Laboratory data

Experiments find that BiOCl (visible light) has a refractive index of 2.1.

Experiments find that KNO3 (Pnma, at 589 nm, aragonite type, vibration along a, middle principal value) has a refractive index of 1.5.